Measured properties

Q: What band gap has been measured for CdSnP2 (I-42d, chalcopyrite)?
A: 1.15 eV.

Q: What band gap has been measured for GaN (P63mc, wurtzite, 0 K)?
A: 3.47 eV.

Task: give the experimental result for Mg0.55Zn0.45O (P63mc, film, wurtzite).
Answer: band gap 4.55 eV

Task: give the experimental result for Al0.47In0.53As (direct, lattice matched to InP, 4 K).
Answer: band gap 1.51 eV

Task: give the experimental result for NaI (Tl-activated scintillator, 300 K).
Answer: band gap 5.9 eV

Q: What band gap has been measured for CuAlTe2?
A: 2.06 eV.

Q: What band gap has been measured for Bi0.88Sb0.12 (approximate, from electrical measurements)?
A: 0.01 eV.

Task: give the experimental result for GaP (indirect, extrapolated to 0 K, 0 K).
Answer: band gap 2.34 eV

Q: What band gap has been measured for TmSe0.60Te0.40 (approximate, 4f13 to 4f12 5d gap)?
A: 0.04 eV.

Task: give the experimental result for Al0.5Ga0.5As (298 K).
Answer: band gap 1.9 eV

Task: give the experimental result for Cs3Bi2I6Br3 (P-3m).
Answer: band gap 2.04 eV

Q: What band gap has been measured for ZnSe (zincblende)?
A: 2.67 eV.